Measured properties

When TbFeO3 (distorted perovskite, extrapolated to 0 K, for Fe, 0 K) is measured, the hyperfine field is 550 kOe. Researchers measured FeF2 (field along local x axis, for Fe) and found that its hyperfine field is 330 kOe. When NaFeF4 (for Fe, 110 K) is measured, the hyperfine field is 194 kOe. When Co (Fe-57 impurity in Co host, for Fe, 0 K) is measured, the hyperfine field is 312 kOe. Researchers measured EuSO4 (Pnma, BaSO4 type, 151Eu nucleus, extrapolated to 0 K, for Eu, 0 K) and found that its hyperfine field is 324 kOe. When Fe (dilute Ni solute in Fe host, for Ni, 0 K) is measured, the hyperfine field is 235 kOe. When Co (Sn-119 impurity in Co host, for Sn, 100 K) is measured, the hyperfine field is 20.5 kOe. Researchers measured Fe (dilute implanted 133Xe impurity, substitutional site with no vacancy, for Cs) and found that its hyperfine field is 276 kOe. When Fe2O3 (R-3c, powder, hematite, for Fe, 298 K) is measured, the hyperfine field is 517 kOe. When Ni0.9941Co0.0059 (powder, Co site, dilute Co in Ni, for Co, 298 K) is measured, the hyperfine field is 111 kOe. When Fe3C (Pnma, cementite (θ), synthesized; site with smaller field, for Fe, 298 K) is measured, the hyperfine field is 206 kOe. Researchers measured Fe2O3 (R-3c, hematite, for Fe, 298 K) and found that its hyperfine field is 523 kOe.